Y was studied experimentally, and its heat capacity equals 26.6 J/(mol K).

PrBr3 (298.15 K) was studied experimentally, and its heat capacity equals 101.7 J/(mol K).

As measured, KH (Fm-3m, B1, 298 K) is found to have a heat capacity of 37.91 J/(mol K).

As measured, SiO2 (low quartz (α), 298 K) is found to have a heat capacity of 44.39 J/(mol K).

Al2SiO5 (sillimanite, 273 K) was studied experimentally, and its heat capacity equals 120 J/(mol K).

NiF2 (P42/mnm, rutile, 300 K) was studied experimentally, and its heat capacity equals 64.2 J/(mol K).

As measured, V (298 K) is found to have a heat capacity of 24.45 J/(mol K).

As measured, FeO (wustite, 298 K) is found to have a heat capacity of 48.04 J/(mol K).

Mn3Si (293 K) was studied experimentally, and its heat capacity equals 99.94 J/(mol K).

CaMg(CO3)2 (trigonal, 298 K) was studied experimentally, and its heat capacity equals 156 J/(mol K).

Al (standard conditions) was studied experimentally, and its heat capacity equals 24.3 J/(mol K).

Fe2SiO4 (fayalite, 298.15 K) was studied experimentally, and its heat capacity equals 131.84 J/(mol K).

Be (listed as c_v, 293 K) was studied experimentally, and its heat capacity equals 15.8 J/(mol K).

USb2 (298 K) was studied experimentally, and its heat capacity equals 80.2 J/(mol K).

As measured, NH4Br (solid, 273 K) is found to have a heat capacity of 93.91 J/(mol K).

Na2SO4 was studied experimentally, and its heat capacity equals 125 J/(mol K).

As measured, Cu2O (Pn-3m, cuprite, 298 K) is found to have a heat capacity of 63.64 J/(mol K).

Fe (298 K) was studied experimentally, and its heat capacity equals 26.8 J/(mol K).

As measured, Mo (293 K) is found to have a heat capacity of 25.3 J/(mol K).

Hg(CN)2 (mean over the temperature range, 284 to 319 K) was studied experimentally, and its heat capacity equals 106 J/(mol K).

KCl (cubic) was studied experimentally, and its heat capacity equals 51.7 J/(mol K).

As measured, UN is found to have a heat capacity of 47.4 J/(mol K).

As measured, Mg3Al2Si3O12 (Ia-3d, pyrope, 298 K) is found to have a heat capacity of 325.5 J/(mol K).

As measured, C (Fd-3m, diamond, normal conditions) is found to have a heat capacity of 6.03 J/(mol K).

As measured, CaCO3 (calcite, 294 K) is found to have a heat capacity of 81.5 J/(mol K).

BaZrO3 (300 K) was studied experimentally, and its heat capacity equals 100.7 J/(mol K).

As measured, LiOH (298 K) is found to have a heat capacity of 49.76 J/(mol K).

Al2S3 (298 K) was studied experimentally, and its heat capacity equals 105.1 J/(mol K).

(NH4)2SiF6 (298 K) was studied experimentally, and its heat capacity equals 228.11 J/(mol K).

As measured, MgO (fused, 291 K) is found to have a heat capacity of 36.8 J/(mol K).

As measured, Pt (mean over the range, 293 to 373 K) is found to have a heat capacity of 26.1 J/(mol K).

Fe (bcc, mean over 0-100 C, 273 to 373 K) was studied experimentally, and its heat capacity equals 25.5 J/(mol K).